Experimental results

compound	unit cell (lab-measured)
PuOS (tetragonal, UOS type)	a = 3.8 Å, c = 6.59 Å
Ca5Si6O16(OH)2 (clinotobermorite 9 Å, MDO2, triclinic, C-centred triclinic cell)	a = 11.156 Å, b = 7.303 Å, c = 9.566 Å
CuErPbS3 (orthorhombic)	a = 3.916 Å
Cu13.72Sb4.09S13 (I-43m, tetrahedrite)	a = 10.448 Å